Laboratory data

Researchers measured Si ((100) face, n-type, zero-field barrier, contact annealed at 1023 K for 1 h, with TiSi2, 183 to 298 K) and found that its Schottky barrier for electrons is 0.6 eV.